Measured properties

Researchers measured Cr (1273 K) and found that its resistivity is 66 μΩ cm.
When Nb4AlC3 (ceramic) is measured, the resistivity is 123 μΩ cm.